| formula | refractive index, experimental |
|---|---|
| Al6B2O12 (at 589 nm, orthorhombic, least principal value) | 1.586 |
| Al (film, at 400 nm, evaporated mirror coating) | 0.4 |
| Ca2P2O7 (at 589 nm, least principal value, 298 K) | 1.585 |
| Al2SiO5 (at 589 nm, andalusite, least principal value) | 1.635 |